Values from experiment

compound & method & density [g/cm³] \\
\hline
Cu2S (chalcocite) & experiment & 5.8 \\
Na8(SiAlO4)6SO4 (P-43n, nosean) & experiment & 2.4 \\
NaCaAlF6(H2O) (P21/c, thomsenolite, calculated from unit cell) & experiment & 3 \\
Dy5S7 & experiment & 6.3 \\
TiO1.32 (NaCl-related) & experiment & 4.7 \\
CdSiO3 & experiment & 4.9 \\
ZnO (tetrapod whiskers) & experiment & 5.8 \\
BiMnO3 (perovskite, from unit-cell volume) & experiment & 8.4 \\
P (yellow) & experiment & 1.8 \\
CaMg2Cl6(H2O)12 (tachyhydrite) & experiment & 1.7 \\
Co(IO3)2 (P6322) & experiment & 5 \\
In4Sn3O12 (rhombohedral, fluorite-related, theoretical (X-ray) density) & experiment & 7.3 \\